Laboratory data

Researchers measured FeOOH (Pnma, goethite (α), for Fe, 300 K) and found that its hyperfine field is 36.7 T. When BaFe11MnO19 (hexaferrite, 2b site, for Fe, 80 K) is measured, the hyperfine field is 42.9 T. Researchers measured Fe (α, bulk value, for Fe, 78 K) and found that its hyperfine field is 33.9 T. Researchers measured Fe2O3 (powder, hematite, mineral phase in soil sample, for Fe, 298 K) and found that its hyperfine field is 50.8 T. When Fe1.95Ge (P63/mmc, β, B8_2, 2d site, for Fe, 300 K) is measured, the hyperfine field is 17.5 T. When EuFe2(As0.87P0.13)2 (mean of the hyperfine field distribution, for Fe, 4.2 K) is measured, the hyperfine field is 4.1 T. Researchers measured Gd2Fe14B (4c site, for Fe, 4.2 K) and found that its hyperfine field is 29.7 T. Researchers measured Ce3Fe25Cr4 (Fe site type 3, for Fe, 4.2 K) and found that its hyperfine field is 19.5 T. When Fe2MnAl (bcc disordered, for Fe, 298 K) is measured, the hyperfine field is 13.2 T. When Ni (foil, for Ni, 4.2 K) is measured, the hyperfine field is 7.5 T. Researchers measured Fe2O3 (powder, maghemite, minor phase in fine magnetite powder, sites not resolved, for Fe, 298 K) and found that its hyperfine field is 49.9 T. When Gd2Fe14B (16k1 site, for Fe, 4.2 K) is measured, the hyperfine field is 33.3 T. Researchers measured Fe1.08Te (average, for Fe) and found that its hyperfine field is 10.34 T. Researchers measured CoFeF5(H2O)2 (powder, inverse weberite, Fe3+ site, for Fe, 4.2 K) and found that its hyperfine field is 53.6 T. When BiFeO3 (rhombohedrally distorted perovskite, octahedral site 2 of two-sextet fit, for Fe, 298 K) is measured, the hyperfine field is 49.8 T. Researchers measured Pr2Ba4Cu7O14.5 (powder, other inequivalent planar Cu site, field 61 deg from EFG axis, for Cu, 1.7 K) and found that its hyperfine field is 9.6 T.